Laboratory data

Sc (P63/mmc, α, hcp, 300 K) by measurement -> bulk modulus 56.7 GPa
RbBr (Fm-3m, rocksalt, low-temperature limit) by measurement -> bulk modulus 16 GPa
NH4Br (cubic, 237 K) by measurement -> bulk modulus 15 GPa
Al2SiO5 (Pnma, sillimanite, Voigt average of single-crystal stiffnesses) by measurement -> bulk modulus 175.1 GPa
Er (hexagonal, adiabatic, from single-crystal elastic constants, Voigt average, 173 K) by measurement -> bulk modulus 46.4 GPa
Mg (P63/mmc, hcp) by measurement -> bulk modulus 33.1 GPa
NaCl (302 K) by measurement -> bulk modulus 23.8 GPa
EuBa2Cu3O6.5 (minority-phase crystallite, oxygen deficiency about 0.5) by measurement -> bulk modulus 176 GPa
LuFe2O4 (powder, low-pressure phase, 298 K) by measurement -> bulk modulus 138 GPa
CuZn (adiabatic, from single-crystal elastic constants, 298 K) by measurement -> bulk modulus 116.1 GPa
CsI (Pm-3m, CsCl type, adiabatic, from measured single-crystal constants, 295 K) by measurement -> bulk modulus 12.35 GPa
Fe2SiO4 (Fd-3m, γ (spinel), K' fixed at 4.0, 298 K) by measurement -> bulk modulus 212 GPa
Si (Fd-3m, diamond, adiabatic) by measurement -> bulk modulus 101 GPa
SrO by measurement -> bulk modulus 89 GPa
Zr2SC (MAX 211) by measurement -> bulk modulus 186 GPa
Li by measurement -> bulk modulus 11.5 GPa